Laboratory data

| formula | heat of fusion [kJ/mol], lab-measured |
|---|---|
| GeO2 (crI) | 17.2 |
| Na2Ge2S5 | 60.9 |
| Al2O3 | 111 |
| Cs (Im-3m, bcc) | 2.096 |
| Bi | 10.48 |
| CdTe | 48.5 |
| Cs3LaI6 | 45.1 |
| CdI2 | 15.5 |
| Cu (fcc) | 13.021 |